Measured properties

- Nd3Ga5SiO14 (P321, Ca3Ga2Ge4O14 type): unit cell (measured) a = 8.067 Å, c = 5.064 Å
- FePO4(H2O)3 (koninckite, tetragonal): unit cell (measured) a = 11.95 Å, c = 14.52 Å
- NbB2 (P6/mmm, C32 (AlB2 type)): unit cell (measured) a = 3.11 Å, c = 3.27 Å
- PuAl3 (P63/mmc, PuAl3 type): unit cell (measured) a = 6.08 Å
- CoGa0.75Al1.25O4 (Fd-3m, spinel, quenched from 1073 K): unit cell (measured) a = 8.176 Å
- Mn2P (Fe2P type): unit cell (measured) a = 6.08 Å, c = 3.45 Å
- SmNiO3 (orthorhombic, Pbnm setting): unit cell (measured) a = 5.328 Å, b = 5.437 Å, c = 7.567 Å
- Np2S3 (α, orthorhombic): unit cell (measured) a = 3.98 Å, b = 7.39 Å, c = 15.5 Å
- Cs3Mo2Cl9 (hexagonal, K3W2Cl9-related): unit cell (measured) a = 7.35 Å, c = 17.53 Å
- ZnO (P63mc, film, wurtzite, sol-gel, annealed at 700 C): unit cell (measured) a = 3.242 Å, c = 5.189 Å
- Mo2C (hexagonal): unit cell (measured) a = 3.002 Å, c = 4.724 Å
- Cr7C3 (polycrystal, neutron irradiated, 10^18 n/cm2): unit cell (measured) a = 14.014 Å, c = 4.524 Å
- Na (bcc): unit cell (measured) a = 4.28 Å
- Sc(OH)(NO3)2(H2O)3 (triclinic): unit cell (measured) a = 8.33 Å, b = 7.91 Å, c = 7.79 Å
- SiO2 (P41212, low-cristobalite): unit cell (measured) a = 4.97 Å, c = 6.94 Å
- Mg6Fe(OH)13(CO3)(H2O)4 (brugnatellite, hexagonal): unit cell (measured) a = 5.47 Å, c = 15.97 Å